LaHg3 (P63/mmc, Ni3Sn type, hexagonal, X-ray density, calculated from measured cell) | experimental | density 12 g/cm³
Ca2B6O11(H2O)5 (colemanite) | experimental | density 2.4 g/cm³
LaAl3(AsO4)2(OH)6 (arsenoflorencite-(La), trigonal, calculated from X-ray cell) | experimental | density 4.2 g/cm³
HgIn2Se4 (I-4, defect chalcopyrite) | experimental | density 6.3 g/cm³
Al2O3 (powder, commercial powder, manufacturer's value) | experimental | density 4 g/cm³
CaAl2O4(H2O)10 (hexagonal) | experimental | density 1.7 g/cm³
PbO (P4/nmm, litharge) | experimental | density 9.2 g/cm³
CaFe2O4 | experimental | density 4.7 g/cm³
Yb (cubic, form stable up to 789 C) | experimental | density 7 g/cm³
Pu (given as specific gravity) | experimental | density 20 g/cm³
Cu7Hg6 (I-43m, kolymite, from X-ray cell) | experimental | density 13 g/cm³
Al2S3 (γ, ordered-vacancy wurtzite type, trigonal) | experimental | density 2.4 g/cm³
CsGaSnS4 (α, orthorhombic, calculated from X-ray cell) | experimental | density 3.7 g/cm³
RuTa (P4/mmm, L1_0) | experimental | density 15 g/cm³
CeP | experimental | density 5.6 g/cm³
SrB6 (Pm-3m) | experimental | density 3.4 g/cm³
CsH2PO4 | experimental | density 3.2 g/cm³
Te (trigonal, 298 K) | experimental | density 6.2 g/cm³
Se (one of two values) | experimental | density 4.3 g/cm³
Li (bc cubic, 293 K) | experimental | density 0.53 g/cm³
Dy (given as specific gravity, 293 K) | experimental | density 8.6 g/cm³
Bi4Ge3O12 | experimental | density 7.2 g/cm³
Cd (hcp, 298 K) | experimental | density 8.6 g/cm³
ZnS (P63mc, wurtzite, natural mineral, may contain Fe and Cd) | experimental | density 4 g/cm³